Laboratory data

Measurements on NH4H2PO4 (visible, at 590 or 630 nm, along c) yield a refractive index of 1.48. Measurements on NaAlSi2O6 (at 589 nm, jadeite, mean of principal indices) yield a refractive index of 1.66. By experiment, one obtains for SiO2 (amorphous, film, LPCVD from SiCl2H2+N2O at 900 C, contains Cl) a refractive index of 1.46. By experiment, one obtains for KCl (visible region) a refractive index of 1.49.